Laboratory data

Ni0.92Cr0.08 (polycrystal, approximate) | experimental | Curie temperature 215 K
Dy (helix-ferromagnet transition midpoint, on cooling) | experimental | Curie temperature 87 K
Ni0.505Pd0.495 (polycrystal, approximate, annealed, from thermal expansion) | experimental | Curie temperature 506 K
Ni54.33Mn21.37Ga24.30 (powder, on cooling, after ordering anneal, in martensitic state) | experimental | Curie temperature 310 K
CeGa2 (P6/mmm, AlB2 type, ferromagnetic below this, antiferromagnetic states up to 11.4 K) | experimental | Curie temperature 8.4 K
Mn0.60Ga0.40 (tetragonal δ, measured in 4 kOe) | experimental | Curie temperature 658 K
Er (P63/mmc, hcp, antiphase spiral to conical spiral) | experimental | Curie temperature 20 K
Cr(NH3)6Cr(CN)6 | experimental | Curie temperature 0.6 K
U3Ge4 | experimental | Curie temperature 94 K
Er0.187Ho0.813Rh4B4 (step in attenuation at magnetic ordering, reentrant superconductor) | experimental | Curie temperature 5 K
MnAs (P63/mmc, NiAs type, first-order transition, to MnP-type paramagnetic phase on heating) | experimental | Curie temperature 318 K
Cu2MnAl | experimental | Curie temperature 603 K
La0.7Ca0.3MnO3 (film, 120 nm film on LaAlO3 (100)) | experimental | Curie temperature 240 K
Ni52.1Mn27.3Ga20.6 | experimental | Curie temperature 378 K
Mn1.08Bi (distorted NiAs type, quenched high-temperature phase, metastable phase quenched from high temperature) | experimental | Curie temperature 440 K
FeOOH (feroxyhite (δ')) | experimental | Curie temperature 400 K
Bi0.5Sr0.4Pb0.1Fe0.5Cr0.25Nb0.25O3 (double perovskite) | experimental | Curie temperature 470 K
CaCu2.3Mn4.7O12 (Im-3, perovskite-related, cubic Im3, nominally CaCu3Mn4O12, composition from neutron refinement) | experimental | Curie temperature 350 K
La0.6Pb0.4MnO3 (first of two determination methods) | experimental | Curie temperature 352 K
Ba2Mg2Fe12O22 (Y-type hexaferrite, ferrimagnetic transition) | experimental | Curie temperature 553 K
Co1.4Mn0.6P (approximate) | experimental | Curie temperature 386 K
Sr2FeMoO6 | experimental | Curie temperature 420 K
CrBr3 (hexagonal) | experimental | Curie temperature 33 K
DyAl2 (Fd-3m, C15) | experimental | Curie temperature 62 K
La0.5Ca0.5MnO3 (antiferromagnetic and charge-ordered below 135 K) | experimental | Curie temperature 225 K
YCo5 | experimental | Curie temperature 922 K
NiFe2O4 (Fd-3m, inverse spinel) | experimental | Curie temperature 889 K
La0.67Ba0.22Sr0.11Mn0.8Fe0.2O3 (Pnma, orthorhombic perovskite) | experimental | Curie temperature 130 K
Ba2Mn2Fe28O46 (X-type hexaferrite) | experimental | Curie temperature 726 K
EuTiO3 (film, approximate; as-deposited epitaxial film on SrTiO3, out-of-plane lattice constant elongated 2.4%) | experimental | Curie temperature 2 K
UFe4P12 (Im-3, filled skutterudite) | experimental | Curie temperature 3.1 K
Eu0.8Sr0.2S0.5Se0.5 | experimental | Curie temperature 5.5 K